Reported measurements

Q: What stacking-fault energy has been measured for Pt (Fm-3m, fcc)?
A: 0.322 J/m².

Task: give the experimental result for Cu0.892Ge0.108.
Answer: stacking-fault energy 0.005 J/m²

Task: give the experimental result for Ag0.885In0.115 (intrinsic fault, 298 K).
Answer: stacking-fault energy 0.006 J/m²

Q: What stacking-fault energy has been measured for Co (fcc)?
A: 0.015 J/m².

Task: give the experimental result for C (graphite, intrinsic fault).
Answer: stacking-fault energy 0.00058 J/m²

Q: What stacking-fault energy has been measured for MgAl2O4 (Fd-3m, (001) face, spinel, screw dislocations on {001}, deformed at 400 °C under confining pressure)?
A: 0.53 J/m².

Q: What stacking-fault energy has been measured for Cu0.7Zn0.3 (intrinsic fault, 298 K)?
A: 0.014 J/m².

Q: What stacking-fault energy has been measured for Ge (Fd-3m, diamond, intrinsic)?
A: 0.06 J/m².

Q: What stacking-fault energy has been measured for GaP (F-43m, zincblende)?
A: 0.041 J/m².

Task: give the experimental result for Fe0.856Ni0.144 (Fm-3m, fcc (austenite)).
Answer: stacking-fault energy 0.057 J/m²

Task: give the experimental result for Al3Ti (intrinsic stacking fault).
Answer: stacking-fault energy 0.1 J/m²

Task: give the experimental result for GaAs (F-43m, zincblende).
Answer: stacking-fault energy 0.045 J/m²

Task: give the experimental result for Rh (Fm-3m, fcc).
Answer: stacking-fault energy 0.33 J/m²

Task: give the experimental result for Cu0.963Sn0.037 (intrinsic fault, 298 K).
Answer: stacking-fault energy 0.033 J/m²

Q: What stacking-fault energy has been measured for CdTe (F-43m, zincblende, intrinsic)?
A: 0.009 J/m².

Q: What stacking-fault energy has been measured for Ag0.91Sn0.09 (solid solution)?
A: 0.0044 J/m².

Task: give the experimental result for NiCo (Fm-3m, powder, fcc).
Answer: stacking-fault energy 0.0408 J/m²

Task: give the experimental result for Ni75Al24Ta1 (Pm-3m, L12, complex stacking fault (CSF) on {111}, from superdislocation dissociation).
Answer: stacking-fault energy 0.352 J/m²

Q: What stacking-fault energy has been measured for MoSi2 (I4/mmm, (110) face, C11b)?
A: 0.365 J/m².

Task: give the experimental result for Ag0.925In0.075 (intrinsic fault, 298 K).
Answer: stacking-fault energy 0.009 J/m²

Task: give the experimental result for Si.
Answer: stacking-fault energy 0.058 J/m²

Q: What stacking-fault energy has been measured for Co0.92Fe0.08 (intrinsic fault, 298 K)?
A: 0.025 J/m².

Q: What stacking-fault energy has been measured for Al ((111) face, intrinsic fault)?
A: 0.166 J/m².

Task: give the experimental result for Au (fcc, approximate value).
Answer: stacking-fault energy 0.03 J/m²

Task: give the experimental result for CdSe (P63mc, (0001) face, wurtzite, basal-plane fault).
Answer: stacking-fault energy 0.01 J/m²

Task: give the experimental result for Au (fcc, 298 K).
Answer: stacking-fault energy 0.04 J/m²

Task: give the experimental result for Ag0.9In0.1.
Answer: stacking-fault energy 0.004 J/m²

Q: What stacking-fault energy has been measured for ZnO ((0001) face, basal fault, vector 1/3[10-10], from 1.5 nm partial separation, isotropic elasticity)?
A: 0.14 J/m².

Task: give the experimental result for Ag0.93Zn0.07 (intrinsic fault, 298 K).
Answer: stacking-fault energy 0.018 J/m²

Task: give the experimental result for Ag (fcc, intrinsic stacking fault).
Answer: stacking-fault energy 0.022 J/m²

Q: What stacking-fault energy has been measured for Si?
A: 0.05 J/m².

Q: What stacking-fault energy has been measured for Cu0.9Al0.1 (intrinsic fault, 298 K)?
A: 0.004 J/m².